Measured properties

Ni0.9941Co0.0059 (powder) by measurement -> magnetic order ferromagnetic
LuVO3 (orthorhombic perovskite) by measurement -> magnetic order antiferromagnetic